Reported measurements

Task: give the experimental result for NaCl (approximate).
Answer: transition pressure 300 kbar

Task: give the experimental result for P (violet, to black phosphorus, irreversible).
Answer: transition pressure 83.3 kbar

Q: What transition pressure has been measured for SrNi2P2 (orthorhombic, to collapsed tetragonal phase, 298 K)?
A: 4 kbar.

Task: give the experimental result for InSb.
Answer: transition pressure 23 kbar